{"formula": "Fe2SiO4 (Pnma, olivine)", "source": "experimental", "volume thermal expansion coefficient [10⁻⁶/K]": 32}
{"formula": "PbWO4 (I41/a, PbWO4-I, scheelite type, 200 to 300 K)", "source": "experimental", "volume thermal expansion coefficient [10⁻⁶/K]": 49.2}
{"formula": "CaO (900 K)", "source": "experimental", "volume thermal expansion coefficient [10⁻⁶/K]": 40.8}
{"formula": "Al (900 K)", "source": "experimental", "volume thermal expansion coefficient [10⁻⁶/K]": 99}
{"formula": "Zn (100 K)", "source": "experimental", "volume thermal expansion coefficient [10⁻⁶/K]": 70.8}
{"formula": "K (bcc)", "source": "experimental", "volume thermal expansion coefficient [10⁻⁶/K]": 250}
{"formula": "NaCl (approximate)", "source": "experimental", "volume thermal expansion coefficient [10⁻⁶/K]": 120}
{"formula": "CaO (from fit to measured volumes, 2673 K)", "source": "experimental", "volume thermal expansion coefficient [10⁻⁶/K]": 51.8}
{"formula": "U (Cmcm, α, 273 to 373 K)", "source": "experimental", "volume thermal expansion coefficient [10⁻⁶/K]": 38.8}
{"formula": "K2CO3 (solidified melt, 195 to 292 K)", "source": "experimental", "volume thermal expansion coefficient [10⁻⁶/K]": 130}
{"formula": "CsBr (Pm-3m, CsCl type, 298 K)", "source": "experimental", "volume thermal expansion coefficient [10⁻⁶/K]": 139}
{"formula": "Fe2SiO4 (fayalite, 673 K)", "source": "experimental", "volume thermal expansion coefficient [10⁻⁶/K]": 30}